Mg2SiO4 (mean, 298 to 1273 K) | measured | linear thermal expansion coefficient 11 10⁻⁶/K
Ge (240 K) | measured | linear thermal expansion coefficient 5.23 10⁻⁶/K